Laboratory data

formula & method & defect level below the conduction band [eV] \\
\hline
Si (acceptor, Co2- level, for Co) & experiment & 0.53 \\
Ge (acceptor -/2-, substitutional, apparent activation energy including 0.050 eV capture barrier, for Fe) & experiment & 0.342 \\
GaP (F-43m, zincblende, isoelectronic trap, for Cd-O pair) & experiment & 0.4 \\
GaAs (acceptor, labelled EL1, for Cr) & experiment & 0.61 \\
Si (double donor, +/++ transition, for thermal double donor (oxygen-related)) & experiment & 0.15 \\
GaN (Ga-vacancy-related trap, for Ga vacancy) & experiment & 0.62 \\
Si (donor (0/+), for interstitial Ti) & experiment & 0.27 \\
Si (n-type epitaxial, for oxygen-vacancy pair) & experiment & 0.17 \\
Si (donor (0/+), DLTS activation energy, for TiH complex) & experiment & 0.07 \\
Si (acceptor, -/0 transition, for vacancy-As pair (E centre)) & experiment & 0.42 \\
GaP (donor, approximate, for Te) & experiment & 0.1 \\
GaP (double donor, second ionisation, approximate, for P antisite on Ga) & experiment & 1.1 \\
Si (acceptor, for Au-V pair (V = vanadium)) & experiment & 0.2 \\
SnO2 (P42/mnm, rutile, donor, donor density 9.2e15 cm-3, for Sb) & experiment & 0.034 \\
SiC (P63mc, 6H, donor, nitrogen concentration about 6e16 cm-3, for N) & experiment & 0.095 \\
CdS (donor, S site, for Br) & experiment & 0.03 \\